[measured] RbH2PO4: ferroelectric Curie temperature = 146 K
[measured] PbTiO3 (on cooling): ferroelectric Curie temperature = 783 K
[measured] LiTaO3: ferroelectric Curie temperature = 890 K
[measured] Pb0.9904Ge0.0096Te (p-type, zero magnetic field, cubic to rhombohedral transition): ferroelectric Curie temperature = 34 K
[measured] LiTaO3 (extrapolated onset): ferroelectric Curie temperature = 903.7 K
[measured] KH2PO4: ferroelectric Curie temperature = 122.7 K
[measured] PbTiO3: ferroelectric Curie temperature = 765 K
[measured] Pb0.9Sr0.1Zr0.51Ti0.49O3 (ceramic, approximate, doped with 0.1-1.0 wt% Cr2O3, at 1 MHz, diffuse transition): ferroelectric Curie temperature = 620 K
[measured] K2SeO4 (lock-in transition from incommensurate phase, first-order): ferroelectric Curie temperature = 93 K
[measured] TbMnO3 (ferroelectric only in magnetically ordered state): ferroelectric Curie temperature = 28 K
[measured] BaTiO3 (cubic to tetragonal, on cooling): ferroelectric Curie temperature = 393 K
[measured] CdTiO3 (ceramic, approximate): ferroelectric Curie temperature = 85 K
[measured] BaTiO3 (cubic to tetragonal transition): ferroelectric Curie temperature = 398 K
[measured] BiFeO3 (R3c): ferroelectric Curie temperature = 1093 K
[measured] BiFeO3 (perovskite, approximate): ferroelectric Curie temperature = 1100 K
[measured] KTa0.667Nb0.333O3 (uppermost of three listed transitions): ferroelectric Curie temperature = 241 K
[measured] Ba2NaNb5O15 (extrapolated onset): ferroelectric Curie temperature = 853.5 K
[measured] Ca10Y0.333(PO4)7 (whitlockite type, noncentrosymmetric to centrosymmetric transition): ferroelectric Curie temperature = 1123 K
[measured] Pb(Mg0.24Nb0.48Ti0.28)O3: ferroelectric Curie temperature = 401 K
[measured] Ni3B7O13Br (boracite, cubic -43m to orthorhombic mm2 transition): ferroelectric Curie temperature = 398 K
[measured] Pb0.60Ba0.40Nb2O6 (ceramic): ferroelectric Curie temperature = 533 K
[measured] Ba2NaNb1.5Ta3.5O15 (tungsten bronze): ferroelectric Curie temperature = 278 K
[measured] Bi0.7Pb0.3Fe0.7Ti0.3O3 (morphotropic phase boundary, composition approximate): ferroelectric Curie temperature = 933 K
[measured] Bi2NiMnO6 (ceramic, double perovskite): ferroelectric Curie temperature = 485 K